When Bi0.98Sm0.02Fe0.98Mn0.02O3 (R3c, film, hexagonal axes, nominal composition, coexisting with Pnma phase) is measured, the unit cell is a = 5.58 Å, c = 13.7 Å. Researchers measured La1.85Sr0.15Cu0.99Ni0.01O4 (powder) and found that its unit cell is a = 3.782 Å, c = 13.229 Å. When BPO4 (P3121, low-quartz, prepared under high pressure) is measured, the unit cell is a = 4.47 Å, c = 9.93 Å. When Pa (tetragonal (A26)) is measured, the unit cell is a = 3.92 Å, c = 3.24 Å.